Laboratory data

compound, source, Néel temperature [K]
"GdFeO3 (orthorhombic, Fe sublattice ordering, hydrothermal sample)", measured, 660
"MnBr2(H2O)4 (in 8 kOe field along c, not zero field)", measured, 1.8